composition	resistivity (experimental) [μΩ cm]
Cu0.890Al0.110 (5 wt% Al, 400 K)	10.7
Cu (oxygen-free, as rolled, 293 K)	1.71